Experimental results

composition & method & density [g/cm³] \\
\hline
Al13Ba7 (P-3m1) & experiment & 3.87 \\
N2 (P63/mmc, β, hcp, 45 K) & experiment & 0.982 \\
Na3SbS4(H2O)9 (P213) & experiment & 1.866 \\
CsI (Pm-3m, CsCl type, Na-doped) & experiment & 4.51 \\
CdY4S7 (monoclinic, directly measured density) & experiment & 4.15 \\
RhI3 (monoclinic) & experiment & 6.4 \\
Co(NH3)6Cl3 (monoclinic) & experiment & 1.707 \\
PrMg3 (Fm-3m, Fe3Al type) & experiment & 3.485 \\
Mn3B2O6 (Pnnm, jimboite) & experiment & 3.98 \\
RhBe6.6 (P-6m2, hexagonal, related to CaZn5 type, X-ray density) & experiment & 3.792 \\
Ba3Al2P4 (orthorhombic, 200 K) & experiment & 4.042 \\
Pb2(UO2)5O6(OH)2(H2O)4 (sayrite) & experiment & 6.76 \\